Bandgap
- CuYO2: 3.5 eV
- Li2La2Ti3O10: 3.64 eV